Experimental results

In the laboratory, LaCoO3 (vs potassium ferrocyanide; approximate peak position; dilute 57Co-doped source, low-spin Fe(III) peak, for Fe, 298 K) shows an isomer shift of 0.05 mm/s.

According to lab measurements, TeCl4 (against 125I/Cu, for Te, 78 K) has an isomer shift of 1.2 mm/s.

In the laboratory, Th7Fe3 (relative to Fe metal at room temperature, average over Fe sites, for Fe, 298 K) shows an isomer shift of -0.22 mm/s.

In the laboratory, Fe6(OH)12SO4(H2O)8 (P-3m1, green rust GR2(SO4), Fe(II) site, relative to alpha-Fe at ambient; about 8 H2O, for Fe, 77 K) shows an isomer shift of 1.3 mm/s.

According to lab measurements, Ni0.53Fe2.43O4 (spinel, against Fe metal; unresolved sextet of tetrahedral and octahedral Fe3+ with some Fe2+, for Fe, 87 K) has an isomer shift of 0.27 mm/s.

In the laboratory, GdAg (Pm-3m, CsCl type, relative to Sm-doped LaAl2 source at 4.2 K, for Gd, 4.2 K) shows an isomer shift of -0.31 mm/s.

In the laboratory, SnSe (relative to SnO2, for Sn, 295 K) shows an isomer shift of 3.3 mm/s.

According to lab measurements, Fe9O3(Si6O17)(OH)5 (P21/c, deerite, vs alpha-Fe; Fe2+-Fe3+ electron exchange doublet with splitting 0.98; natural sample, minor Mg, Al, for Fe, 295 K) has an isomer shift of 0.97 mm/s.